When Cu(NO3)2 (at 589 nm, least principal value) is measured, the refractive index is 1.7.

Researchers measured ZnS (infrared window material) and found that its refractive index is 2.2.

Researchers measured CdTe (near the absorption edge, 298 K) and found that its refractive index is 2.7.

When SiO2 (at 633 nm, quartz, listed as n0) is measured, the refractive index is 1.5.

Researchers measured Na0.48Ca0.52Fe0.48Mg0.52Si2O6 (at 589 nm, clinopyroxene, synthetic aegirine-diopside solid solution, least principal value) and found that its refractive index is 1.7.

Researchers measured Cs2Fe(SO4)2(H2O)6 (at 656 nm, middle principal value) and found that its refractive index is 1.5.

Researchers measured Mg1.575Fe5.425Si8O22(OH)2 (at 589 nm, cummingtonite, monoclinic, greatest principal value) and found that its refractive index is 1.7.

When SiO2 (at 589 nm, quartz, one index of a birefringent crystal) is measured, the refractive index is 1.5.

When NaH2PO3(H2O)2.5 (at 589 nm, monoclinic, least principal value) is measured, the refractive index is 1.4.

When LiAlSi2O6 (at 589 nm, β-spodumene, tetragonal, along c) is measured, the refractive index is 1.5.

When LiNbO3 (at 643.85 nm, grown from congruent melt, Li/Nb = 0.946, in the basal plane, 297.5 K) is measured, the refractive index is 2.3.

Researchers measured Li2CO3 (C2/c, at 589 nm, monoclinic, greatest principal value) and found that its refractive index is 1.6.

When (K2CO3)2(H2O)3 (at 589 nm, middle principal value) is measured, the refractive index is 1.5.

Researchers measured LiB3O5 (at 355 nm, greatest principal value, 293 K) and found that its refractive index is 1.6.

When SiO2 (amorphous, at 1300 nm) is measured, the refractive index is 1.4.

When BaTiO3 (tetragonal, visible light, 293 to 353 K) is measured, the refractive index is 2.4.

Researchers measured TlISe (at 589 nm) and found that its refractive index is 2.7.

Researchers measured InP (at 221.4 nm, 524 K) and found that its refractive index is 1.6.

When KAlSi3O8 (at 643 nm, sanidine, middle principal value) is measured, the refractive index is 1.5.

When SiO2 (at 185.2 nm, quartz, along c, 291 K) is measured, the refractive index is 1.7.

When MgF2 (at 590 nm, in the basal plane) is measured, the refractive index is 1.4.

Researchers measured Ca4Al2O6Br2(H2O)10 (at 589 nm, along c) and found that its refractive index is 1.5.

When CaF2 (at 8220 nm) is measured, the refractive index is 1.3.

Researchers measured KFe(SO4)2 (at 589 nm, least principal value) and found that its refractive index is 1.6.

When UO3(H2O)2 (at 589 nm, schoepite) is measured, the refractive index is 1.7.

When NaNO2 (greatest principal value) is measured, the refractive index is 1.6.

When CaAl2Si7O18(H2O)7 (Fmmm, at 589 nm, stellerite, greatest principal value) is measured, the refractive index is 1.5.

When Na2Cu(CO3)2(H2O)3 (at 589 nm, chalconatronite) is measured, the refractive index is 1.5.

When NH4MgPO4(H2O)6 (Pmn21, at 589 nm, struvite, greatest principal value) is measured, the refractive index is 1.5.

Researchers measured ZnS (F-43m, at 589 nm, sphalerite, natural mineral) and found that its refractive index is 2.4.

Researchers measured BaY2F8 (C2/m, at 632.8 nm, monoclinic, least principal value, 300 K) and found that its refractive index is 1.5.

When MnSiO3 (at 589 nm, least principal value) is measured, the refractive index is 1.7.